Measured properties

Q: What Debye temperature has been measured for W (fit where heat capacity is half the Dulong-Petit value, calorimetric)?
A: 310 K.

Task: give the experimental result for PbMoO4 (I41/a, scheelite, from elastic constants, elastic).
Answer: Debye temperature 190 K

Q: What Debye temperature has been measured for HfNi2Al (Fm-3m, Heusler)?
A: 287 K.

Q: What Debye temperature has been measured for C (graphite)?
A: 413 K.

Q: What Debye temperature has been measured for Cu (Fm-3m, fcc)?
A: 307 K.

Q: What Debye temperature has been measured for CuCl (F-43m, zincblende, low-temperature limit, calorimetric)?
A: 179 K.

Task: give the experimental result for Cu (extrapolated to 0 K, calorimetric, 0 K).
Answer: Debye temperature 343.8 K

Task: give the experimental result for Al (from room-temperature elastic data, elastic).
Answer: Debye temperature 402 K

Q: What Debye temperature has been measured for Y (from data between one third of the Debye temperature and the Debye temperature, resistivity)?
A: 215 K.

Task: give the experimental result for Kr (Fm-3m, fcc, low-temperature limit, calorimetric).
Answer: Debye temperature 72 K

Q: What Debye temperature has been measured for CsI (Pm-3m, CsCl structure, low-temperature limit, elastic, 0 K)?
A: 126.2 K.

Task: give the experimental result for RbI (elastic).
Answer: Debye temperature 102 K